formula & method & density [g/cm³] \\
\hline
Ca5(AsO4)3(OH) (johnbaumite, natural mineral) & experiment & 3.68 \\
WC (simple hexagonal) & experiment & 15.7 \\
Na2HPO4(H2O)12 (specific gravity relative to water) & experiment & 1.525 \\
TiB2 (ceramic, true specific gravity) & experiment & 4.5 \\
Cs (cubic, 78 K) & experiment & 1.98 \\
TiAl & experiment & 3.8 \\
K2Mg2(SO4)3 (P213, langbeinite, specific gravity) & experiment & 2.83 \\
Be3Al2Si6O18 (P6/mcc, beryl, emerald variety, natural gem, from specific gravity) & experiment & 2.71 \\
Pb7Sb8S19 (C2/c, heteromorphite) & experiment & 5.86 \\
PS(NH2)3 (amorphous, 286 K) & experiment & 1.7 \\
Pb (polycrystal, specific gravity, 298 K) & experiment & 11.3 \\
Ni11As8 (maucherite, tetragonal, 298 K) & experiment & 8.033 \\